| compound | Néel temperature [K], measured |
|---|---|
| FeI2 (P-3m1) | 10 |
| U(Pt0.98Pd0.02)3 (large-moment antiferromagnetic phase, annealed) | 3.8 |
| ScMnO3 (P63cm, hexagonal) | 130 |
| Er3Ga5O12 (Ia-3d, garnet) | 0.789 |